Gap
- CuAlGeSe4: 2.25 eV
- Ru2Ge3 (high-temperature): 0.34 eV